(Mg0.4Fe0.6)2SiO4 (Fd-3m, spinel, in vacuum, from Grüneisen-theory fit to measured V/V0, 294 K) | measured | volume thermal expansion coefficient 18.2 10⁻⁶/K
Mg2Si2O6 (Pbcn, protoenstatite, mean, above 1080 C) | measured | volume thermal expansion coefficient 39.4 10⁻⁶/K
Bi (solid at the melting point) | measured | volume thermal expansion coefficient 40 10⁻⁶/K
SiO2 (α-quartz, 293 K) | measured | volume thermal expansion coefficient 34.96 10⁻⁶/K
Cu (800 K) | measured | volume thermal expansion coefficient 60.7 10⁻⁶/K
SrMoO4 | measured | volume thermal expansion coefficient 30.6 10⁻⁶/K
B12As2 (powder, rhombohedral, 298 to 1123 K) | measured | volume thermal expansion coefficient 15 10⁻⁶/K
TiO2 | measured | volume thermal expansion coefficient 24 10⁻⁶/K
GdAlO3 | measured | volume thermal expansion coefficient 26 10⁻⁶/K
MgAl2O4 | measured | volume thermal expansion coefficient 20.8 10⁻⁶/K
SiO2 (P42/mnm, stishovite, 300 K) | measured | volume thermal expansion coefficient 14.6 10⁻⁶/K
Fe (298 K) | measured | volume thermal expansion coefficient 30 10⁻⁶/K